| composition | Pockels coefficient [pm/V], measured |
|---|---|
| ZnS (at 633 nm, β, r41, clamped) | -1.6 |
| HIO3 (at 633 nm, α, r63, clamped) | 4.3 |
| LiNbO3 (at 633 nm, r22 unclamped, absolute value, congruent, doped 1.5 mol% ZrO2, 298 K) | 6 |
| LiNbO3 (at 3390 nm, rc, unclamped) | 16 |
| LiNbO3 (at 633 nm, r222 (r22), unclamped, absolute value, congruent doped with 0.5 mol% In, 298 K) | 4.6 |
| LiNbO3 (r51, clamped, 298 K) | 28 |
| ZnTe (at 616 nm, cubic (-43m), r41) | 4.27 |
| CdTe (at 10600 nm, r14, unclamped, high-resistivity, from n^3 r14 with n = 2.69) | 6.16 |
| K0.95Li0.05Ta0.48Nb0.52O3 (at 633 nm, tetragonal, effective r_c = r33 - (no/ne)^3 r13, low frequency, no bias, partly depoled, 298 K) | 78 |
| ZnS (298 K) | 2 |
| NH4H2PO4 (at 656 nm, r41, unclamped) | 24.5 |
| LiNbO3 (r13) | 9.6 |
| BaTiO3 (at 633 nm, tetragonal, r51, unclamped) | 1300 |
| KH2PO4 (-42m, r41, unclamped (low frequency)) | 8.8 |
| Ba2NaNb5O15 (at 633 nm, orthorhombic, r33, at 90 MHz) | 24.3 |
| CdS (at 3390 nm, hexagonal 6mm, r13, unclamped, relative sign not shown) | 3.5 |
| Sr0.75Ba0.25Nb2O6 (at 500 nm, r33) | 1400 |
| BaTiO3 (tetragonal perovskite, r51 = r42, clamped) | 820 |
| Bi12TiO20 (I23, sillenite, r41) | 5.17 |
| LiNbO3 (at 3390 nm, r33, clamped) | 28 |
| ZnTe (at 589 nm, cubic (-43m), r41) | 4.51 |
| CdTe (at 27950 nm, r41, unclamped) | 5 |
| Sr0.75Ba0.25Nb2O6 (at 633 nm, rc, clamped) | 1090 |
| BaTiO3 (at 633 nm, effective rc = r33-(n1/n3)^3 r13, clamped) | 19 |